| composition | unit cell, measured |
|---|---|
| Cu2Te (low-temperature, hP6) | a = 4.25 Å, c = 7.29 Å |
| Mg2GeO4 (Fd-3m, spinel) | a = 8.25 Å |
| Mn2GeO4 (olivine) | a = 10.72 Å, b = 6.29 Å, c = 5.06 Å |
| Rb2MoO(O2)Cl4 (Fm-3m, K2PtCl6 type) | a = 9.84 Å |
| Ba6Ru2Na2V2O17 (P63/mmc, 12H) | a = 5.85 Å, c = 29.62 Å |
| CaCu(AsO4)(OH) (conichalcite) | a = 7.43 Å, b = 9.22 Å, c = 5.86 Å |
| Al3Si2O7(OH)3 (piezotite) | a = 7.29 Å, b = 7.72 Å, c = 9.73 Å |
| OsAl2 (I4/mmm, MoSi2 type) | a = 3.16 Å, c = 8.3 Å |
| Ba2YBiO6 (cubic ordered perovskite) | a = 8.57 Å |
| Nb2O5 (T) | a = 6.17 Å, b = 29.25 Å, c = 3.93 Å |
| Tm3Co11B4 (P6/mmm, Ce3Co11B4 type, 298 K) | a = 5.01 Å |
| NbS2Cl2 (NbS2Cl2 type, monoclinic, C2/m cell) | b = 11.11 Å |
| SiO2 (hexagonal) | a = 4.9 Å, c = 5.39 Å |
| Th7S12 (P63/m, Th7S12 type) | a = 11.09 Å, c = 4.01 Å |
| Pb4FeSb6S14 (jamesonite, monoclinic, short axis is c) | a = 15.75 Å, b = 19.12 Å, c = 4.03 Å |
| TiN (cubic) | a = 4.24 Å |
| HoAu2 (I4/mmm, C11 type) | a = 3.67 Å |
| LaCl3(H2O)7 (monoclinic) | a = 12.37 Å, b = 10.68 Å, c = 9.23 Å |
| Tb(OH)2Cl (1s monoclinic) | c = 6.66 Å |
| KPaF6 (orthorhombic) | a = 5.64 Å, b = 11.54 Å, c = 7.98 Å |
| Li0.36Zn0.2Ni0.08Fe2.36O4 (spinel) | a = 8.41 Å |
| (NH3)2BH2Cl (orthorhombic) | a = 10.2 Å, b = 10.2 Å, c = 8.71 Å |
| Bi2Te2Se (298 K) | c = 29.77 Å |
| YNi4B (CeCo4B type) | a = 14.96 Å, c = 6.95 Å |
| Ta (body-centered cubic, 293 K) | a = 3.3 Å |
| CoNH4(PO3)3 (orthorhombic) | a = 5.14 Å, b = 11.93 Å, c = 12.95 Å |
| Tl2CaBa2Cu2O8 (2122, pseudo-tetragonal) | a = 5.44 Å, c = 29.6 Å |
| La1.85Sr0.15Cu0.95Zn0.05O4 (powder, tetragonal) | a = 3.78 Å |
| HoVB4 (YCrB4 type, 298 K) | c = 3.46 Å |
| NH4Cl (Fm-3m, rock salt, 523 K) | a = 6.55 Å |
| PrFe5.6Ga6.4 (I4/mmm, ThMn12 type) | a = 8.78 Å, c = 5.08 Å |
| TlOF (I-43m) | a = 10.78 Å |